{"formula": "Li4SiO4 (ceramic, biphasic sample with nominal 80 mol% Li2TiO3)", "source": "measured", "unit cell": "a = 11.544 Å, b = 6.107 Å, c = 16.746 Å"}
{"formula": "NaCa2Al4(CO3)4(OH)8Cl (P4/nmm, tunisite)", "source": "measured", "unit cell": "a = 11.22 Å, c = 6.582 Å"}
{"formula": "Fe0.79Mg1.21Si2O6 (hypersthene (orthopyroxene))", "source": "measured", "unit cell": "a = 18.313 Å, b = 8.912 Å, c = 5.21 Å"}
{"formula": "HoBC (YBC type, orthorhombic, arc-melted)", "source": "measured", "unit cell": "a = 3.384 Å, c = 3.594 Å"}
{"formula": "NiSi3P4 (I-42m)", "source": "measured", "unit cell": "a = 5.16 Å, c = 10.35 Å"}
{"formula": "CuHoPbSe3 (orthorhombic)", "source": "measured", "unit cell": "b = 4.047 Å"}
{"formula": "Zn(ClO4)2(H2O)6 (hexagonal)", "source": "measured", "unit cell": "a = 15.52 Å, c = 5.2 Å"}
{"formula": "BaTiO3 (tetragonal, 293 K)", "source": "measured", "unit cell": "c = 4.036 Å"}